Experimental results

[lab-measured] SnO2 (film, 1.2e+13 carriers per cm³, RF sputtered at 100 C, Ar:O2 = 4:6, Hall): electron mobility = 32 cm²/(V s)
[lab-measured] Te (hexagonal, 300 K): electron mobility = 900 cm²/(V s)
[lab-measured] InP (film, 3.7e+14 carriers per cm³, n-type, compensation Na/Nd 0.62, 77 K): electron mobility = 76000 cm²/(V s)
[lab-measured] InP (film, 6.1e+18 carriers per cm³, Se-doped n-type LPE layer, Hall, 300 K): electron mobility = 1421 cm²/(V s)
[lab-measured] ZnO (film, 6e+20 carriers per cm³, In-doped, spatial ALD film grown at 200 C): electron mobility = 3 cm²/(V s)
[lab-measured] PbTe (film, 4.8e+14 carriers per cm³, n-type, Ag-doped epitaxial layer, Hall, 77 K): electron mobility = 4000 cm²/(V s)
[lab-measured] ZnO (film, 2e+20 carriers per cm³, n-type, Li-implanted at 50 keV, annealed at 750 °C, Hall, 298 K): electron mobility = 20.2 cm²/(V s)
[lab-measured] GaN (film, 1e+17 carriers per cm³, n-type, 1 um layer on sapphire, 298 K): electron mobility = 100 cm²/(V s)
[lab-measured] ZnSe (F-43m, sphalerite, approximate value, 300 K): electron mobility = 380 cm²/(V s)
[lab-measured] ZnS (high-purity, 300 K): electron mobility = 180 cm²/(V s)
[lab-measured] GaAs0.88P0.12 (film, undoped n-type epitaxial layer, 5e15 to 1e16 electrons per cm3, Hall, 298 K): electron mobility = 5200 cm²/(V s)
[lab-measured] CdS (300 K): electron mobility = 315 cm²/(V s)